CeC2 has an energy gap of 0 eV. It is a metal. The energy gap of CeNi5 is 0 eV, as it is metallic. CeRh3 has an energy gap of 0 eV. It is a metal. CeGa2 is a metallic conductor, and has no energy gap. For CeORuP, the energy gap is zero. Ce3Sn has no energy gap: it is a metal.